Measurements on YBa2(Cu0.97Co0.03)3O7 (powder, tetragonal, short Co-O shell around Co dopant; oxygen content 7-delta, for Co-O) yield a bond length of 1.8 Å.

By experiment, one obtains for LiNbO3 (shorter of two Nb-O bond lengths, for Nb-O) a bond length of 1.9 Å.

By experiment, one obtains for CrCl3 (C2/m, monoclinic, shorter of two distances, for Cr-Cl) a bond length of 2.3 Å.

Measurements on Al(IO3)2NO3(H2O)6 (P321, for Al-O) yield a bond length of 1.9 Å.

Measurements on MgF2 (P42/mnm, tetragonal, for Mg-F) yield a bond length of 2 Å.

Measurements on Ti2AlN (211 MAX phase, for Ti-N) yield a bond length of 2.1 Å.

Measurements on Cr (Im-3m, bcc, for Cr-Cr, 298 K) yield a bond length of 2.5 Å.

By experiment, one obtains for Bi4(SiO4)3 (eulytite, shortest Bi-O distance, for Bi-O) a bond length of 2.1 Å.

Measurements on Sm2O3 (type-B (monoclinic), mean of nearest O, excluding capping seventh O, for Sm-O) yield a bond length of 2.4 Å.

By experiment, one obtains for Mg2Al4Si5O18 (Cccm, cordierite, mean over T1-6 tetrahedral site, for Si-O) a bond length of 1.6 Å.

By experiment, one obtains for TbB4 (P4/mbm, UB4 type, B(2)-B(2)', boron pair in 7-ring, for B-B) a bond length of 1.8 Å.

By experiment, one obtains for NaMnF3 (for Mn-F) a bond length of 2.1 Å.

By experiment, one obtains for Mg28Ge10O48 (Pbam, Ge(3)-O(9), tetrahedral Ge, for Ge-O) a bond length of 1.7 Å.

By experiment, one obtains for CrO2H (R-3m, powder, α, for O-H) a bond length of 1.1 Å.

Measurements on Rb2Cr2O7 (bridging Cr-O bond, longer than non-bridging, for Cr-O) yield a bond length of 1.8 Å.

Measurements on Ni(OH)2 (for O-H) yield a bond length of 0.94 Å.

By experiment, one obtains for CrO3 (shortest of several distances, for Cr-O) a bond length of 1.6 Å.

By experiment, one obtains for FeB (single B chains, for B-B) a bond length of 1.8 Å.

By experiment, one obtains for Mg1.75SiH0.5O4 (hydrous wadsleyite, average over Mg2 octahedron, for Mg-O, 298 K) a bond length of 2.1 Å.

By experiment, one obtains for FeSb2 (Pnnm, marcasite, for Sb-Sb) a bond length of 2.9 Å.

By experiment, one obtains for CuO (tenorite, for Cu-O) a bond length of 1.9 Å.

Measurements on Na3Sc2(PO4)3 (rhombohedral, average, 6-coordinate Sc, for Sc-O) yield a bond length of 2.1 Å.

Measurements on Cs2As2F8O2 (bridging O, for As-O) yield a bond length of 1.8 Å.

By experiment, one obtains for Mg(PO2Cl2)2(POCl3)2 (P-1, Mg-O(2), O of PO2Cl2 group, for Mg-O) a bond length of 2 Å.